In the laboratory, GaSb (F-43m, zincblende, for In) shows a diffusion prefactor D0 of 1.2e-07 cm²/s. In the laboratory, U0.5Zr0.5 (γ, chemical interdiffusion, for U-Zr, 1223 to 1348 K) shows a diffusion prefactor D0 of 8e-05 cm²/s. In the laboratory, SiO2 (amorphous, vitreous silica, Infrasil fused quartz, for Na, 846 to 1273 K) shows a diffusion prefactor D0 of 0.0344 cm²/s. According to lab measurements, Si (for Ge, 1303 to 1575 K) has a diffusion prefactor D0 of 2500 cm²/s. According to lab measurements, NdFe11Ti (powder, for H) has a diffusion prefactor D0 of 0.005 cm²/s. In the laboratory, Co0.486Ga0.514 (polycrystal, for Ga) shows a diffusion prefactor D0 of 2700 cm²/s. In the laboratory, BeO (ceramic, in vacuum, for Be, 1373 to 2073 K) shows a diffusion prefactor D0 of 0.0032 cm²/s. In the laboratory, GaAs (low concentration limit, for Sn) shows a diffusion prefactor D0 of 0.038 cm²/s. In the laboratory, Fe (γ, for Cu, 1378 to 1641 K) shows a diffusion prefactor D0 of 0.43 cm²/s. According to lab measurements, Cu (for Mn, 972 to 1253 K) has a diffusion prefactor D0 of 1 cm²/s. According to lab measurements, K0.27Na0.73AlSi3O8 (alkali feldspar, in air, for Sr, along perpendicular to [001]) has a diffusion prefactor D0 of 225 cm²/s. According to lab measurements, UO2.002 (for O, 823 to 1073 K) has a diffusion prefactor D0 of 1200 cm²/s.